{"formula": "Tm2O3 (Mn2O3 type, mean M-O distance, six-coordinate metal, for Tm-O)", "source": "measured", "bond length [Å]": 2.2}
{"formula": "Mo65Ge35 (amorphous, for Ge-Ge, 298 K)", "source": "measured", "bond length [Å]": 2.8}
{"formula": "GeO2 (amorphous, glass, for Ge-O)", "source": "measured", "bond length [Å]": 1.7}
{"formula": "PrBa2Cu3O7 (orthorhombic, Cu(2)-O(1) bond, for Cu-O)", "source": "measured", "bond length [Å]": 2.2}
{"formula": "CaSiO3 (perovskite, mean over octahedral Si site, for Si-O, 298 K)", "source": "measured", "bond length [Å]": 1.8}
{"formula": "MnCl2(H2O)4 (water H2O(3), first H, for O-H)", "source": "measured", "bond length [Å]": 0.96}
{"formula": "Bi2O3 (α, shortest bond, Bi1 site, for Bi-O)", "source": "measured", "bond length [Å]": 2.1}
{"formula": "AuBrSe (bridging Se, longer of two distances, for Au-Se)", "source": "measured", "bond length [Å]": 2.5}
{"formula": "Ti (P63/mmc, hcp, for Ti-Ti, 298 K)", "source": "measured", "bond length [Å]": 2.9}
{"formula": "Eu5Sn3S12 (Pmc21, shortest bond at Eu(3) site, for Eu-S)", "source": "measured", "bond length [Å]": 3}
{"formula": "Pu5Rh3 (P4/ncc, Pu5Rh3 type, for Pu-Rh)", "source": "measured", "bond length [Å]": 2.9}
{"formula": "NaAlSi2O6 (C2/c, jadeite, mean, 8-fold Na, for Na-O, 300 K)", "source": "measured", "bond length [Å]": 2.5}